Reported measurements

composition & method & melting point [°C] \\
\hline
K2S2 & experiment & 471 \\
Fe2SiO4 (fayalite) & experiment & 1210 \\
W (body-centered cubic) & experiment & 3380 \\
Hg2Na & experiment & 350 \\